- Rh (4s, for Rh): core-level binding energy (measured) 81.4 eV
- InP (P 2p, for P): core-level binding energy (measured) 128.3 eV
- Re (4p3/2, for Re): core-level binding energy (measured) 444.4 eV
- Au0.85Zn0.15 (polycrystal, Zn 3d band, relative to Fermi level, for Zn): core-level binding energy (measured) 10 eV